## Cu2GeS3 (tetragonal, low-temperature allotrope, 300 K)
Lab-measured results
density: 4.5 g/cm³

## CaS (oldhamite)
Lab-measured results
density: 2.6 g/cm³

## Cu2CoSnSe4 (tetragonal, calculated from X-ray cell)
Lab-measured results
density: 5.7 g/cm³

## YCo5 (hexagonal)
Lab-measured results
density: 7.7 g/cm³

## Co3O4 (cubic, 298 K)
Lab-measured results
density: 6.1 g/cm³

## Pr (Fm-3m, β, fcc, calculated from cell dimensions)
Lab-measured results
density: 6.8 g/cm³

## As4S3 (Pnma, dimorphite, measured density)
Lab-measured results
density: 3.6 g/cm³

## K2Se
Lab-measured results
density: 2.3 g/cm³

## Sm
Lab-measured results
density: 7.6 g/cm³

## La(CO3)(OH) (C2221, hydroxylbastnäsite)
Lab-measured results
density: 4.6 g/cm³

## Ba3Cu2Fe24O41 (Z-type, X-ray density)
Lab-measured results
density: 5.4 g/cm³

## NH4HSO4 (293 K)
Lab-measured results
density: 1.8 g/cm³

## FeAsS (arsenopyrite, 298 K)
Lab-measured results
density: 6.1 g/cm³

## Bi0.8Lu0.2FeO3 (ceramic, rhombohedral perovskite, X-ray density, nominal composition)
Lab-measured results
density: 8.2 g/cm³

## CaWO4 (I41/a, scheelite)
Lab-measured results
density: 6.1 g/cm³

## CuY3SiS7 (hexagonal)
Lab-measured results
density: 4.1 g/cm³

## Na2SO4 (thenardite)
Lab-measured results
density: 2.7 g/cm³

## SmBr3
Lab-measured results
density: 5.4 g/cm³

## Co9S8
Lab-measured results
density: 5.3 g/cm³

## CuPb(TeO3)2 (cubic, calculated from X-ray cell)
Lab-measured results
density: 6.3 g/cm³

## GeS2 (Fdd2, orthorhombic)
Lab-measured results
density: 2.9 g/cm³

## Pt2FeNi (P4/mmm, ferronickelplatinum, calculated from X-ray cell)
Lab-measured results
density: 15 g/cm³

## Ca(NO3)2(H2O)4 (monoclinic)
Lab-measured results
density: 1.9 g/cm³

## HgS (black, cubic, 298 K)
Lab-measured results
density: 7.7 g/cm³

## MnS2 (hauerite)
Lab-measured results
density: 3.5 g/cm³

## NaMg2Al(Al2Si2O10)(OH)2 (C2/c, preiswerkite-2M1)
Lab-measured results
density: 2.9 g/cm³

## CaCu(VO4)(OH) (P212121, tangeite, measured specific gravity)
Lab-measured results
density: 3.8 g/cm³

## SiO2 (C2/c, coesite)
Lab-measured results
density: 2.9 g/cm³

## BeF2 (amorphous)
Lab-measured results
density: 2 g/cm³

## Cs8Sn10O4S20(H2O)13 (monoclinic, calculated from X-ray cell)
Lab-measured results
density: 3.4 g/cm³

## YbF3
Lab-measured results
density: 8.2 g/cm³

## Na4Sn (298 K)
Lab-measured results
density: 2.3 g/cm³